Laboratory data

Researchers measured Ni (fcc, 298 K) and found that its density is 8.902 g/cm³.

Researchers measured Tl (initial density of shock samples) and found that its density is 11.84 g/cm³.

Researchers measured Na (initial density of shock-wave samples) and found that its density is 0.971 g/cm³.

Researchers measured Si5.3Al0.7O0.7N7.3 (ceramic, β-sialon, hot-pressed) and found that its density is 3.16 g/cm³.

When Os (hexagonal) is measured, the density is 22.5 g/cm³.

When Mo (bcc, theoretical, from lattice parameters, 293 K) is measured, the density is 10.22 g/cm³.

Researchers measured KCl (sylvite, given as specific gravity) and found that its density is 1.99 g/cm³.

Researchers measured SiO2 (amorphous) and found that its density is 2.15 g/cm³.

Researchers measured ThSi2 (α, tetragonal, theoretical (X-ray) density) and found that its density is 7.79 g/cm³.

When La (288 to 293 K) is measured, the density is 6.1 g/cm³.

When Ca(Ni0.5W0.5)O3 (perovskite-type) is measured, the density is 6.024 g/cm³.

When NiCO3 is measured, the density is 4.3886 g/cm³.

When Li2CO3 (specific gravity relative to water) is measured, the density is 2.11 g/cm³.

When Yb2Zr2O7 (Fm-3m, fluorite, theoretical full density) is measured, the density is 7.697 g/cm³.

When Hf0.966Zr0.034TiO4 (high-temperature form, α-PbO2 type, X-ray density) is measured, the density is 7.145 g/cm³.

When Re (P63/mmc, hcp (A3)) is measured, the density is 21.03 g/cm³.

Researchers measured SbTaO4 (stibiotantalite) and found that its density is 7.53 g/cm³.

Researchers measured FeB (orthorhombic) and found that its density is 6.75 g/cm³.

Researchers measured Zr (1135 K) and found that its density is 6.35 g/cm³.

Researchers measured MgAl2O4 (Fd-3m, spinel) and found that its density is 3.63 g/cm³.

Researchers measured Ca2SiO3(OH)2 (Cmc21, hillebrandite, calculated from X-ray cell) and found that its density is 2.69 g/cm³.

Researchers measured RhAs3 (Im-3, skutterudite, 298 K) and found that its density is 7.21 g/cm³.

When Ho3Fe5O12 (Ia-3d, garnet) is measured, the density is 6.75 g/cm³.

Researchers measured Cu (mean of various sources) and found that its density is 8.9 g/cm³.

When Cu3HgPbBiSe5 (petrovicite, orthorhombic) is measured, the density is 7.76 g/cm³.

When U2N2Sb (I4/mmm, (Na0.25Bi0.75)2O2Cl type) is measured, the density is 11.116 g/cm³.

Researchers measured Th2S3 and found that its density is 7.87 g/cm³.

When La (α, 300 K) is measured, the density is 6.17 g/cm³.

When Pt (293 K) is measured, the density is 21.43 g/cm³.

When Gd is measured, the density is 7.861 g/cm³.

When NdP is measured, the density is 5.847 g/cm³.

Researchers measured Pu and found that its density is 19.4 g/cm³.